## Cr7C3 (hexagonal)
Measured results
density: 6992 kg/m³

## (ZrO2)0.919(Y2O3)0.081 (cubic)
Measured results
density: 6011 kg/m³

## CuSiO2(OH)2 (dioptase)
Measured results
density: 3331 kg/m³

## Sc2O3 (298 K)
Measured results
density: 3864 kg/m³

## K (at STP)
Measured results
density: 860 kg/m³

## Mo (continuous fibre)
Measured results
density: 10214 kg/m³

## Al (99.75% purity, 293 K)
Measured results
density: 2700 kg/m³

## Pb8Mn(Si2O7)3 (R-3c, barysilite)
Measured results
density: 6720 kg/m³

## Na2SO4(H2O)10
Measured results
density: 1458 kg/m³

## NH4Cl (cubic, 293 K)
Measured results
density: 1527 kg/m³

## Er (298 K)
Measured results
density: 9066 kg/m³

## KHSO4 (298 K)
Measured results
density: 2320 kg/m³

## Si (700 K)
Measured results
density: 2319.2 kg/m³

## FeCO3 (R-3c, siderite)
Measured results
density: 3830 kg/m³

## La0.9Sr0.1Ga0.8Mg0.2O2.85 (theoretical density from lattice constants, 298 K)
Measured results
density: 6660 kg/m³

## Fe78B13Si9 (amorphous, as-quenched)
Measured results
density: 7179 kg/m³

## H2O (ice, 273 K)
Measured results
density: 917 kg/m³

## Bi4Ge3O12 (298 K)
Measured results
density: 7095 kg/m³

## Pb10(OH)6O(CO3)6 (plumbonacrite, hexagonal)
Measured results
density: 7070 kg/m³

## Mg2TiO4 (Fd-3m, cubic)
Measured results
density: 3520 kg/m³

## Al (99.99% pure, 293 K)
Measured results
density: 2700 kg/m³

## Fe2O3 (R-3c, hematite)
Measured results
density: 5100 kg/m³

## Au (fcc, solid at the melting point)
Measured results
density: 18280 kg/m³

## Cu0.71Zn0.29 (273 K)
Measured results
density: 8521 kg/m³